Experimental results

[measured] Si (243 to 343 K): linear thermal expansion coefficient = 2.62 10⁻⁶/K
[measured] SiC (ceramic, 298 to 673 K): linear thermal expansion coefficient = 3.7 10⁻⁶/K
[measured] AlN (ceramic, hot-pressed, 298 to 873 K): linear thermal expansion coefficient = 4.83 10⁻⁶/K
[measured] Cu (mean from 0 °C, 273.15 to 573.15 K): linear thermal expansion coefficient = 17.17 10⁻⁶/K
[measured] Cu2O (cuprite, 298 K): linear thermal expansion coefficient = 0.9 10⁻⁶/K
[measured] Cu0.706Zn0.294 (70/30 brass, 293 K): linear thermal expansion coefficient = 17.5 10⁻⁶/K
[measured] Al2O3 (ceramic, 99.9% Al2O3, 298 to 773 K): linear thermal expansion coefficient = 7.4 10⁻⁶/K
[measured] CaF2: linear thermal expansion coefficient = 18.38 10⁻⁶/K
[measured] Fe2SiO4 (fayalite, 293 to 1073 K): linear thermal expansion coefficient = 10.2 10⁻⁶/K
[measured] Mo0.33Rh0.67 (P63/mmc, ε (hcp), 293 to 1173 K): linear thermal expansion coefficient = 8.6 10⁻⁶/K
[measured] La0.99Ba0.01Nb0.99Al0.01O4 (I41/a, tetragonal scheelite-type, average above the monoclinic-tetragonal transition; slightly oxygen-deficient (O4-delta)): linear thermal expansion coefficient = 7 10⁻⁶/K
[measured] Ga (orthorhombic, along b): linear thermal expansion coefficient = 31 10⁻⁶/K
[measured] NbC (face-centred cubic): linear thermal expansion coefficient = 6.65 10⁻⁶/K
[measured] Ba0.5Sr0.5GdCo1.5Fe0.5O6 (double perovskite, oxygen-deficient (O6-delta), low-temperature range, 298 to 473 K): linear thermal expansion coefficient = 15.4 10⁻⁶/K
[measured] Al2O3 (film, 473 to 673 K): linear thermal expansion coefficient = 7.7 10⁻⁶/K
[measured] Ti2AlC (ceramic): linear thermal expansion coefficient = 8.2 10⁻⁶/K
[measured] Si (high resistivity): linear thermal expansion coefficient = 2.5 10⁻⁶/K
[measured] U0.95Gd0.05O2 (300 K): linear thermal expansion coefficient = 10.5 10⁻⁶/K
[measured] Na (linear term of expansion polynomial about 0 C, 273 K): linear thermal expansion coefficient = 68.93 10⁻⁶/K
[measured] Gd (2 K): linear thermal expansion coefficient = 0.022 10⁻⁶/K
[measured] SiC: linear thermal expansion coefficient = 2.6 10⁻⁶/K
[measured] InSb (zincblende, 300 K): linear thermal expansion coefficient = 4.9 10⁻⁶/K
[measured] Mg2SiO4 (mean over a temperature range): linear thermal expansion coefficient = 11 10⁻⁶/K
[measured] ZrB2 (along c): linear thermal expansion coefficient = 6.93 10⁻⁶/K